Values from experiment

formula, source, Vickers hardness [kgf/mm²]
Pu0.75U0.25 (zeta), lab-measured, 200